Researchers measured Ho2O3 (298 K) and found that its formation enthalpy is -449.6 kcal/mol. When HAuCl4(H2O)4 (298.15 K) is measured, the formation enthalpy is -355.9 kcal/mol. Researchers measured NaNO3 (298 K) and found that its formation enthalpy is -111.71 kcal/mol. When Rb2O (Fm-3m, anti-fluorite, 298 K) is measured, the formation enthalpy is -80 kcal/mol. Researchers measured NH4IO3 (298 K) and found that its formation enthalpy is -92.2 kcal/mol. Researchers measured NaH2PO3 (298 K) and found that its formation enthalpy is -289.4 kcal/mol. When Sr(NO3)2 is measured, the formation enthalpy is -219.82 kcal/mol. Researchers measured NaF (Fm-3m, NaCl structure, 298 K) and found that its formation enthalpy is -136.3 kcal/mol. Researchers measured PoO2 (298 K) and found that its formation enthalpy is -60 kcal/mol. Researchers measured CePO4 (P21/c, monazite) and found that its formation enthalpy is -464.6 kcal/mol. When MgI2 (CdI2 type, 298 K) is measured, the formation enthalpy is -86 kcal/mol. Researchers measured HgI2 (298 K) and found that its formation enthalpy is -25.2 kcal/mol. Researchers measured DyCl3 (β, 298 K) and found that its formation enthalpy is -239 kcal/mol. Researchers measured Na5P3O10(H2O)6 (298 K) and found that its formation enthalpy is -1485.7 kcal/mol. When WO3 (yellow, 298 K) is measured, the formation enthalpy is -200.8 kcal/mol. When TaSi2 (298 K) is measured, the formation enthalpy is -28 kcal/mol.